## GaAs (direct, from fit to temperature dependence, 0 K)
Measured results
band gap: 1.52 eV

## PbTe (rock salt, direct, 298 K)
Measured results
band gap: 0.31 eV

## CuAlSnSe4
Measured results
band gap: 1.9 eV

## Hg0.754Cd0.246Te (n-type, zero-field extrapolation of magneto-optical fan chart, two-photon magnetoabsorption, 7 K)
Measured results
band gap: 0.14 eV